Reported measurements

Cu (pure, 200 K) by measurement -> thermal conductivity 413 W/(m K)
GdMgAl11O19 (magnetoplumbite, 298 K) by measurement -> thermal conductivity 1.91 W/(m K)
W (78 K) by measurement -> thermal conductivity 226 W/(m K)
In (average over an unstated temperature range, not a room-temperature value) by measurement -> thermal conductivity 103.28 W/(m K)
CaO (ceramic, 1273 K) by measurement -> thermal conductivity 7.5 W/(m K)
Fe (average value) by measurement -> thermal conductivity 75 W/(m K)
U0.8Pu0.2N (2000 K) by measurement -> thermal conductivity 22.2 W/(m K)
Bi0.5Sb1.5Te3 (polycrystal, p-type, nominal composition, melt-grown, along freezing direction, approximate, in the basal plane, 298 K) by measurement -> thermal conductivity 1.4 W/(m K)